Measured properties

## FeOOH (akaganeite (β), first of three sextets, for Fe, 4.2 K)
Measured results
hyperfine field: 48.9 T

## Pr2Fe14B (8j1 site, for Fe, 298 K)
Measured results
hyperfine field: 27.5 T

## TbMn6Sn5.46In0.54 (Sn-2c site, moments along c, for Sn, 12 K)
Measured results
hyperfine field: 26.26 T

## BaFe11MnO19 (hexaferrite, 4f1 site, for Fe, 80 K)
Measured results
hyperfine field: 51.9 T

## Fe3O4 (powder, magnetite, sextet 1, natural mineral in ore, for Fe, 298 K)
Measured results
hyperfine field: 49.9 T

## Fe2O3 (R-3c, powder, hematite, in milled and annealed mixture with perovskite, for Fe, 298 K)
Measured results
hyperfine field: 51 T

## Fe(OH)2 (for Fe, 4.2 K)
Measured results
hyperfine field: 20 T

## Fe5Ge3 (P63/mmc, β, B8_2, 2d site, for Fe, 298 K)
Measured results
hyperfine field: 17.6 T

## FeOOH (lepidocrocite (γ), for Fe, 4.2 K)
Measured results
hyperfine field: 46 T

## Fe3O4 (magnetite, sextet with isomer shift 0.28 mm/s, for Fe, 300 K)
Measured results
hyperfine field: 48.7 T

## Er (for Er, 4.2 K)
Measured results
hyperfine field: 748 T

## Fe5Si3 (site c, component in multiphase sample, possibly amorphous, for Fe)
Measured results
hyperfine field: 17.6 T

## Gd3Fe28Cr1 (Fe site type 2, for Fe, 4.2 K)
Measured results
hyperfine field: 33.8 T

## Fe3O4 (powder, magnetite, octahedral B site, natural magnetite in granite, for Fe, 298 K)
Measured results
hyperfine field: 46 T

## Fe3O4 (magnetite, sextet 1, natural mineral in eulysite, for Fe, 298 K)
Measured results
hyperfine field: 48.4 T

## Tb2Co7B3 (Co 2c site, for Co, 4.2 K)
Measured results
hyperfine field: 12.8 T

## Fe3O4 (powder, magnetite, octahedral B site, main component, for Fe, 298 K)
Measured results
hyperfine field: 45.8 T

## Fe (dilute impurity in iron host, for Au)
Measured results
hyperfine field: 115 T

## Pr2Fe17 (R-3m, Th2Zn17 type, 9d site, first of two inequivalent sextets, for Fe, 225 K)
Measured results
hyperfine field: 21.2 T

## Sr0.7Nd0.3Fe11.7Co0.3O19 (P63/mmc, powder, magnetoplumbite, 2b site, for Fe, 298 K)
Measured results
hyperfine field: 40.9 T

## FeOOH (lepidocrocite (γ), for Fe, 4.2 K)
Measured results
hyperfine field: 45.8 T

## Dy1.13Fe4B4 (Dy site, for Dy, 4.2 K)
Measured results
hyperfine field: 556 T

## FeOOH (goethite, Fe3+ sextet, pure goethite, for Fe, 298 K)
Measured results
hyperfine field: 38 T

## FeOOH (goethite, for Fe, 77 K)
Measured results
hyperfine field: 50.4 T